P (polycrystal, black, 300 K) by measurement -> thermal conductivity 12 W/(m K)
Pb (103 K) by measurement -> thermal conductivity 39 W/(m K)
Pt (200 K) by measurement -> thermal conductivity 70 W/(m K)
Rh (373 K) by measurement -> thermal conductivity 147 W/(m K)
U (γ, 1100 K) by measurement -> thermal conductivity 46 W/(m K)
Cr (film, coating layer, from multilayer model fit) by measurement -> thermal conductivity 94 W/(m K)
AgSbTe2 (lattice part, p-type) by measurement -> thermal conductivity 0.6 W/(m K)
Se (amorphous, vitreous, 298 K) by measurement -> thermal conductivity 0.51 W/(m K)
SiO2 (quartz, along c, 200 K) by measurement -> thermal conductivity 16 W/(m K)
Fe (RRR 300, smoothed fit to measured data, 300 K) by measurement -> thermal conductivity 79 W/(m K)
CeRu4Sn6 (approximate maximum of κ(T), essentially isotropic, 28 K) by measurement -> thermal conductivity 6.3 W/(m K)
Os (polycrystal, 1000 K) by measurement -> thermal conductivity 87 W/(m K)
CeFe4P12 (polycrystal, filled skutterudite, total, hot-pressed, 99% dense, p-type, 300 K) by measurement -> thermal conductivity 14 W/(m K)
Be3Al2Si6O18 (beryl, mean over directions, natural mineral, 298 K) by measurement -> thermal conductivity 4 W/(m K)
Zn0.97Ni0.03O (polycrystal, 300 K) by measurement -> thermal conductivity 17 W/(m K)
SiO2 (quartz, in the basal plane, 273.2 K) by measurement -> thermal conductivity 6.8 W/(m K)
Sn (293 K) by measurement -> thermal conductivity 65 W/(m K)
Ta4AlC3 (413 MAX phase, 300 K) by measurement -> thermal conductivity 38 W/(m K)
Sb (along c, 298 K) by measurement -> thermal conductivity 18 W/(m K)
Bi2Te3 (n-type, 298 K) by measurement -> thermal conductivity 0.8 W/(m K)
Ni0.78Cr0.22 (80 Ni, 20 Cr, taken as weight percent, 293 K) by measurement -> thermal conductivity 13 W/(m K)
TlBr (343 K) by measurement -> thermal conductivity 0.59 W/(m K)
(ZrO2)0.97(Y2O3)0.03 (ceramic) by measurement -> thermal conductivity 2 W/(m K)
H2O (ice, approximate value) by measurement -> thermal conductivity 2.2 W/(m K)
KCr(SO4)2(H2O)12 (alum, 273 K) by measurement -> thermal conductivity 2.1 W/(m K)
Ti (273 to 373 K) by measurement -> thermal conductivity 17 W/(m K)
Al (293 to 373 K) by measurement -> thermal conductivity 239 W/(m K)
LaB6 (293 K) by measurement -> thermal conductivity 48 W/(m K)
Pb (293 K) by measurement -> thermal conductivity 35 W/(m K)
Al6Si2O13 (ceramic, mullite, 373 K) by measurement -> thermal conductivity 5.9 W/(m K)
NaCl (artificial crystal, 343 K) by measurement -> thermal conductivity 5.4 W/(m K)
Ca0.97Yb0.03F2.03 (Fm-3m, ceramic, fluorite, 300 K) by measurement -> thermal conductivity 4.5 W/(m K)